- (SiC)0.435(AlN)0.565 (optical absorption): optical gap (lab-measured) 4.6 eV
- InP (film, 5.5e+19 carriers per cm³, n-type, Se-doped, Burstein-Moss shifted photoluminescence edge, photoluminescence edge, 300 K): optical gap (lab-measured) 1.6 eV
- In2O3 (film, direct allowed, 70 nm thick, annealed at 300 C, Tauc plot): optical gap (lab-measured) 3.6 eV
- BiSBr (light polarised E parallel to c, along c): optical gap (lab-measured) 1.9 eV
- SiC (P63mc, 6H, indirect exciton gap, i.e. gap minus exciton binding energy, 4.2 K): optical gap (lab-measured) 3.0 eV
- CdIn2S4 (powder, microspheres made with thioacetamide): optical gap (lab-measured) 2.1 eV
- ZnGeN2 (powder, diffuse reflectance): optical gap (lab-measured) 3.3 eV
- In2O3 (film, direct allowed, 90 nm thick, annealed at 200 C, Tauc plot): optical gap (lab-measured) 3.7 eV
- Zn0.78Co0.22O (P63mc, film, wurtzite, direct, film on glass, transmittance spectrum fit, 298 K): optical gap (lab-measured) 3.0 eV
- Si0.89Ge0.11 (amorphous, film, hydrogenated (a-Si1-xGex:H), glow discharge): optical gap (lab-measured) 1.7 eV
- LiNbO3 (nominally pure, congruent composition (Li-deficient), optical transmission edge): optical gap (lab-measured) 3.7 eV
- ZnO (film, 8.1e+19 carriers per cm³, n-type, Cl-doped, 5.0 at% Cl, Burstein-Moss shifted, optical spectroscopy): optical gap (lab-measured) 3.4 eV
- La(OH)SO4 (P21/c, powder, direct-gap extrapolation, UV-vis absorption): optical gap (lab-measured) 5.2 eV
- As2S3 (amorphous, 10 K): optical gap (lab-measured) 2.5 eV
- SnS (film, direct, Sn:S = 0.91:1, sulfurised sputtered Sn): optical gap (lab-measured) 1.4 eV
- Cr2O3 (film, direct, sputtered at 40 °C, annealed at 500 °C, UV-vis absorption): optical gap (lab-measured) 3.0 eV